GaN (film, MOCVD-grown, resistivity 3e-3 ohm cm) by measurement -> electron mobility 60 cm²/(V s)
Al (metal, from conductivity times Hall coefficient, Hall) by measurement -> electron mobility 13 cm²/(V s)
ZnO (film, 6.7e+20 carriers per cm³, heavily Sc-doped, 2.5%, Hall) by measurement -> electron mobility 30 cm²/(V s)
ZnO (film, 4.6e+19 carriers per cm³, undoped, PLD at 20 Pa O2, annealed at 300 C) by measurement -> electron mobility 31 cm²/(V s)
ZnO (film, 1e+14 carriers per cm³, ALD film grown at 100 C, Hall) by measurement -> electron mobility 1.3 cm²/(V s)
ZnO (film, 2.8e+16 carriers per cm³, nominally undoped, three-step PLD on c-sapphire, in the basal plane, Hall, 300 K) by measurement -> electron mobility 119 cm²/(V s)
ZnO (undoped, n-type, 298 K) by measurement -> electron mobility 200 cm²/(V s)
InAs (F-43m, zincblende, high purity, 300 K) by measurement -> electron mobility 22600 cm²/(V s)
Cu2O by measurement -> electron mobility 250 cm²/(V s)
C (P63/mmc, graphite, in the basal plane, 298 K) by measurement -> electron mobility 20000 cm²/(V s)
Ga2O3 (film, β, Si-doped n-type, LPCVD on 3.5° off-axis c-sapphire, Hall, 298 K) by measurement -> electron mobility 64 cm²/(V s)
GaAs (high-purity n-type sample, 77 K) by measurement -> electron mobility 210000 cm²/(V s)
TlBr by measurement -> electron mobility 50 cm²/(V s)
In2O3 (film, Mo-doped, resistivity 1.5e-4 ohm cm) by measurement -> electron mobility 94 cm²/(V s)
ZnSe (film, 6.3e+15 carriers per cm³, n-type, epitaxial on semi-insulating GaAs, Hall factor taken as 1, Hall, 300 K) by measurement -> electron mobility 381 cm²/(V s)
Si (1.1e+16 carriers per cm³, minority carriers, p-type Czochralski, compensated with B and P; carrier density is of holes) by measurement -> electron mobility 789 cm²/(V s)
Ge (Fd-3m, diamond, near-intrinsic, drift, 77 K) by measurement -> electron mobility 36000 cm²/(V s)
Si (As-implanted n-type layer, depth-integrated, peak As 5.9e19 cm-3, rapid annealed, Hall) by measurement -> electron mobility 68 cm²/(V s)
FeS2 (Pa-3, pyrite, n-type, synthetic, Hall) by measurement -> electron mobility 230 cm²/(V s)
Ge2Se3 (amorphous, trap-limited drift mobility, drift) by measurement -> electron mobility 0.74 cm²/(V s)
ZnO (film, 4.7e+20 carriers per cm³, Al-doped, 4.6 at.% Al, dc magnetron sputtered, 2 um thick, Hall) by measurement -> electron mobility 26 cm²/(V s)
Mg2Si (300 K) by measurement -> electron mobility 550 cm²/(V s)
Pb0.995Sn0.005Te0.847Se0.15I0.003 (Fm-3m, 2.1e+19 carriers per cm³, rock-salt, n-type, iodine-doped, Hall, 298 K) by measurement -> electron mobility 548 cm²/(V s)
GaN (P63mc, film, 4e+16 carriers per cm³, wurtzite, n-type, on sapphire with GaN buffer layer, Hall, 298 K) by measurement -> electron mobility 600 cm²/(V s)